Reported measurements

[experimental] Cu (crystal-vapor surface): mean surface energy = 1.725 J/m²
[experimental] Ni (at the melting point): mean surface energy = 1.81 J/m²